Values from experiment

Measurements on W (Pm-3n, β-W (A15)) yield a unit cell of a = 5.05 Å. By experiment, one obtains for MnTe (P63/mmc, α, NiAs type, 293 K) a unit cell of c = 6.71 Å. Measurements on NiSbS (F1) yield a unit cell of a = 5.91 Å. By experiment, one obtains for ZrB2 (hexagonal) a unit cell of a = 3.2 Å, c = 3.5 Å. By experiment, one obtains for Cr23C6 (face-centred cubic) a unit cell of a = 10.64 Å. Measurements on HfSe2 (P-3m1, CdI2 type) yield a unit cell of a = 3.74 Å. Measurements on KErO2 (R-3m, powder, α-NaFeO2 type) yield a unit cell of a = 3.43 Å, c = 18.58 Å. By experiment, one obtains for PmOBr a unit cell of a = 3.98 Å, c = 7.56 Å.